[experimental] UBe13 (for U): effective paramagnetic moment = 2.99 μB
[experimental] Ho2O3 (from room-temperature susceptibility, Curie law without Weiss constant, for Ho, 298 K): effective paramagnetic moment = 10.1 μB
[experimental] NdB6 (Pm-3m, CaB6 type, for Nd): effective paramagnetic moment = 3.54 μB
[experimental] Ni (for Ni): effective paramagnetic moment = 1.6 μB
[experimental] URu2Al10 (YbFe2Al10 type, Curie-Weiss fit above 150 K, for U, along [001]): effective paramagnetic moment = 3.07 μB
[experimental] Fe2P (trigonal, for Fe): effective paramagnetic moment = 1.98 μB
[experimental] Ho (paramagnetic state, for Ho, 298 K): effective paramagnetic moment = 11.2 μB
[experimental] SrCrO3 (cubic perovskite, Curie-Weiss fit above 150 K, high-pressure synthesised, for Cr): effective paramagnetic moment = 2.98 μB
[experimental] Tb2O3 (apparent moment at room temperature, for Tb, 298 K): effective paramagnetic moment = 9.67 μB
[experimental] CrCl2(N2H4)2 (for Cr): effective paramagnetic moment = 4.9 μB
[experimental] UIr2Ge2 (P4/nmm, HT modification, CaBe2Ge2 type, for U): effective paramagnetic moment = 3.3 μB
[experimental] Gd2PdSi3 (for Gd): effective paramagnetic moment = 7.97 μB
[experimental] PuBe13 (Fm-3c, NaZn13 type, Curie-Weiss fit with temperature-independent term, for Pu): effective paramagnetic moment = 0.74 μB
[experimental] FeCl3 (R-3, for Fe): effective paramagnetic moment = 5.73 μB
[experimental] NiS2 (Pa-3, pyrite type, approximate, for Ni): effective paramagnetic moment = 2.48 μB
[experimental] TbCo2Si2 (I4/mmm, powder, ThCr2Si2 type, for Tb): effective paramagnetic moment = 9.4 μB
[experimental] UOTe (P4/nmm, for U): effective paramagnetic moment = 2.57 μB
[experimental] Sm2(SO4)3(H2O)8 (from susceptibility at T, not Curie-Weiss fit, for Sm, 240 K): effective paramagnetic moment = 1.44 μB
[experimental] I2Sb2F11 (per I2+ cation, not per I atom, for I): effective paramagnetic moment = 2.25 μB
[experimental] TmCoSi2 (Cmcm, CeNiSi2 type, for Tm): effective paramagnetic moment = 7.8 μB
[experimental] K3FeO4 (high-spin tetrahedral Fe(V), for Fe): effective paramagnetic moment = 3.71 μB
[experimental] Fe0.02Au0.98 (spin-glass alloy, clusters may enhance moment, for Fe): effective paramagnetic moment = 3.6 μB
[experimental] Fe2O3 (α, for Fe): effective paramagnetic moment = 6.4 μB
[experimental] Zn0.999981Mn0.000019 (polycrystal, 19 ppm Mn, cold-rolled, for Mn): effective paramagnetic moment = 3.14 μB
[experimental] Cr2Te3 (ceramic, for Cr): effective paramagnetic moment = 3.8 μB
[experimental] Cr(CN)3 (for Cr, 298 K): effective paramagnetic moment = 3.9 μB
[experimental] Na5Fe3F14 (powder, γ, for Fe): effective paramagnetic moment = 5.55 μB
[experimental] Tb2(SO4)3(H2O)8 (from room-temperature susceptibility, Curie law without Weiss constant, for Tb, 298 K): effective paramagnetic moment = 9.6 μB
[experimental] CrBr3 (for Cr): effective paramagnetic moment = 3.85 μB
[experimental] Co2TiGa (Fm-3m, L2_1, for Co): effective paramagnetic moment = 1.44 μB
[experimental] La0.7Ca0.3MnO3 (Curie-Weiss fit at 1610 Oe, for Mn): effective paramagnetic moment = 5.62 μB
[experimental] KO2 (IV, per O2- ion, Curie-Weiss fit, for O): effective paramagnetic moment = 1.76 μB